[lab-measured] HgTe (at 580 nm, coloradoite): reflectance = 33.9 %
[lab-measured] CuS (P63/mmc, at 589 nm, covellite, along c): reflectance = 21.7 %
[lab-measured] Cu (at 2000 nm): reflectance = 95.5 %
[lab-measured] Rh (film, at 7000 nm, evaporated film, 7 deg incidence, hemispherical collection, 298 K): reflectance = 95.1 %
[lab-measured] CuFeS2 (I-42d, chalcopyrite, red light): reflectance = 40 %
[lab-measured] S (green light): reflectance = 12.5 %
[lab-measured] InP (at 206.6 nm, calculated from measured dielectric function): reflectance = 46.1 %
[lab-measured] AgPb4Sb4S10 (at 700 nm, zoubekite, R2, anisotropic section): reflectance = 38.1 %